formula	second-harmonic coefficient (measured) [pm/V]
ZnO (at 1060 nm, d15 (xxz))	2.3
LiNbO3 (d31)	4.3
Ag3SbS3 (R3c, at 10600 nm, pyrargyrite, d22)	8.2